Zn2(SeO3)Cl2 (Pccn, at 589 nm, sophiite, greatest principal value) by measurement -> refractive index 1.8
Er3Al5O12 (Ia-3d, at 589 nm, garnet) by measurement -> refractive index 1.9
Hg2SiO4 (at 589 nm, middle principal value) by measurement -> refractive index 1.9
SiO2 (at 3093.9 nm, quartz, relative to air, in the basal plane, 291 K) by measurement -> refractive index 1.5
NH4Fe(SO4)2(H2O)12 (at 718 nm, alum, 280 to 293 K) by measurement -> refractive index 1.5
AlVO4(H2O)3 (at 589 nm, steigerite, greatest principal value) by measurement -> refractive index 1.8
PbCrO4 (at 589 nm, crocoite) by measurement -> refractive index 2.4
(NH4)2Zn(SO4)2(H2O)6 (at 431 nm, greatest principal value) by measurement -> refractive index 1.5
LiNbO3 (at 579 nm, doped with 5 mol% MgO, Li/Nb = 0.97, in the basal plane) by measurement -> refractive index 2.3
GaAs (at 632 nm, 298 K) by measurement -> refractive index 3.8
Co (at 4762 nm) by measurement -> refractive index 3.8
GdCl3(H2O)6 (at 589.3 nm, monoclinic, middle principal value) by measurement -> refractive index 1.6
AgGaS2 (I-42d, at 5300 nm, chalcopyrite, in the basal plane) by measurement -> refractive index 2.4
PbSe (at 3000 nm, average of several specimens) by measurement -> refractive index 4.6
Al2O3 (film, approximate) by measurement -> refractive index 1.8
K0.95Li0.05Ta0.31Nb0.69O3 (at 633 nm, tetragonal, along c, 298 K) by measurement -> refractive index 2.2
LiNbO3 (at 577 nm, doped 0.34 at% Nd, 2.56 mol% MgO, in the basal plane) by measurement -> refractive index 2.3
Na2KCl3 (at 589 nm) by measurement -> refractive index 1.5
Na0.2Ca0.8Al1.8Si2.2O8 (at 589 nm, plagioclase (bytownite), low temperature modification, least principal value) by measurement -> refractive index 1.6
Pr2(SO4)3(H2O)8 (at 589 nm, monoclinic, greatest principal value) by measurement -> refractive index 1.6
BaCu(Si2O5)2 (at 589 nm, middle principal value) by measurement -> refractive index 1.6
CuCaFeOH(AsO4)2(H2O) (at 589 nm, greatest principal value) by measurement -> refractive index 1.9
MgCO3(H2O)3 (P21/c, at 589 nm, monoclinic, greatest principal value) by measurement -> refractive index 1.5
Mg6B4O10(SO4)2(H2O)9 (at 589 nm, sulfoborite, orthorhombic) by measurement -> refractive index 1.5
CaWO4 (I41/a, approximate, 0.5% Ho-doped laser crystal, along c) by measurement -> refractive index 1.9
CaMnSiO4 (Pnma, at 589 nm, glaucochroite, olivine type, slag crystals, slightly off-stoichiometric with minor Mg, middle principal value) by measurement -> refractive index 1.7
TiO2 (Pbca, at 589 nm, brookite, greatest principal value) by measurement -> refractive index 2.7
KHCO3 (at 589 nm, middle principal value, 298 K) by measurement -> refractive index 1.5
BaF2 (film, at 1000 nm) by measurement -> refractive index 1.5
Na6(CO3)(SO4)2 (at 589 nm, burkeite, artificial material, greatest principal value) by measurement -> refractive index 1.5
Na2ZrSi3O9(H2O)3 (R32, at 589 nm, hilairite, in the basal plane) by measurement -> refractive index 1.6
CaSiO3 (at 589 nm, pseudo-wollastonite, greatest principal value) by measurement -> refractive index 1.7